| composition | unit cell, measured |
|---|---|
| CaHI (P4/nmm, PbFCl type) | a = 4.063 Å, c = 8.923 Å |